Experiments find that Bi12GeO20 (constant electric field) has an elastic constant C12 of 30 GPa.
Experiment gives Fe (bcc) an elastic constant C12 of 130 GPa.
Experiments find that Cu0.9842Ga0.0158 has an elastic constant C12 of 119 GPa.
Experiments find that Cu0.9519Al0.0481 has an elastic constant C12 of 122 GPa.
Experiment gives Mg0.8Fe0.2SiO3 (orthorhombic pyroxene, 298 K) an elastic constant C12 of 71 GPa.
Experiment gives Mg2Ge (Fm-3m) an elastic constant C12 of 23 GPa.
Experiments find that Au (Fm-3m, fcc, 300 K) has an elastic constant C12 of 163 GPa.
Experiments find that MnO (Fm-3m, rocksalt, 296 K) has an elastic constant C12 of 110 GPa.
Experiment gives MnF2 (100 K) an elastic constant C12 of 85 GPa.
Experiments find that Cu (800 K) has an elastic constant C12 of 112 GPa.
Experiment gives Nd (hexagonal, 298 K) an elastic constant C12 of 25 GPa.
Experiments find that Fe (α) has an elastic constant C12 of 135 GPa.
Experiments find that Y3Ga5O12 (Ia-3d, garnet) has an elastic constant C12 of 117 GPa.
Experiments find that Au (75 K) has an elastic constant C12 of 169 GPa.
Experiments find that BaF2 (cubic, 298 K) has an elastic constant C12 of 40 GPa.
Experiments find that CsBr (Pm-3m, CsCl structure, adiabatic, 298 K) has an elastic constant C12 of 8.4 GPa.